In the laboratory, LaF3 (film, DC conductivity, from ln(sigma T) vs 1/T, for F, 300 to 570 K) shows an activation energy of ionic conduction of 680 meV.